Experimental results

compound	melting point (lab-measured) [°C]
Na2S(H2O)9	49
Mo3Ge	1750
Na2SO4(H2O)10 (incongruent)	32
S (rounded to nearest 10 C)	120
Cd4GeS6 (incongruent)	1064
LaF3 (P-3c1, LaF3 type)	1493
RhF5	95.5
CsPbI3 (α)	476
SrAl2 (incongruent)	936
MoO3 (rhombic)	795
HgTl4S3 (incongruent)	280
TaC (cubic)	3877
P (P4 molecular)	44.1
CsNO3(HNO3)2	39
GaAs (F-43m, zincblende, at 0.976 atm vapour pressure)	1238
TaCl5	211